compound	size of the valence band offset (measured) [eV]
GaAs (film, p-type GaAs layers, undoped AlGaAs barrier, at zero bias, with Al0.38Ga0.62As, GaAs's edge is higher)	0.19
MgO ((111) face, with ZnO)	0.87
ZnTe (with CdTe)	0
InN (P63mc, wurtzite, nonpolar side facets of nanorod heterostructure, polarisation-free, with AlN)	1.4